Q: What band gap has been measured for MgF2 (film)?
A: 12.3 eV.

Task: give the experimental result for AgZnPS4.
Answer: band gap 2.76 eV

Task: give the experimental result for Zn0.53Cd0.47Se (film, thick layer lattice matched to InP, contactless electroreflectance).
Answer: band gap 2.08 eV

Q: What band gap has been measured for ZnBi2O6 (approximate, n-type conductor)?
A: 1.8 eV.

Q: What band gap has been measured for GaP (0 K value from Varshni fit, 0 K)?
A: 2.34 eV.

Task: give the experimental result for GaAs (F-43m, zincblende, direct, approximate).
Answer: band gap 1.4 eV

Q: What band gap has been measured for CdSe (direct, 80 K)?
A: 1.83 eV.

Q: What band gap has been measured for Cs0.8Sn4.3Bi10.6Se21?
A: 0.52 eV.

Q: What band gap has been measured for AlN (wurtzite, strain-free, from exciton spectra, 2 K)?
A: 6.08 eV.

Q: What band gap has been measured for ZnS (P63mc, wurtzite, direct)?
A: 3.91 eV.

Q: What band gap has been measured for GaP (F-43m, zinc blende, conduction band minimum at X, 300 K)?
A: 2.26 eV.

Task: give the experimental result for Cu2BaSnSeS3.
Answer: band gap 1.8 eV

Task: give the experimental result for Al2SiO5 (Pnnm, andalusite, normal-incidence specular reflectance, 300 K).
Answer: band gap 9.2 eV

Task: give the experimental result for ZnO (direct, extrapolated to 0 K, 0 K).
Answer: band gap 3.44 eV

Task: give the experimental result for InAs (optical, 77 K).
Answer: band gap 0.43 eV

Q: What band gap has been measured for La2Hf2O7 (film, photoconductivity)?
A: 5.6 eV.

Task: give the experimental result for Nb2O5 (amorphous, film, photoconductivity spectra).
Answer: band gap 3.9 eV

Q: What band gap has been measured for Zn0.85Mg0.15O (film)?
A: 3.51 eV.

Task: give the experimental result for InP.
Answer: band gap 1.42 eV

Task: give the experimental result for InSb (F-43m, zincblende, 0 K).
Answer: band gap 0.23 eV

Task: give the experimental result for InSb (5 K).
Answer: band gap 0.23 eV

Q: What band gap has been measured for SiO2 (amorphous, glassy, approximate value)?
A: 9.0 eV.

Task: give the experimental result for GaAs (zincblende, direct).
Answer: band gap 1.42 eV

Q: What band gap has been measured for PbTe (rock-salt)?
A: 0.33 eV.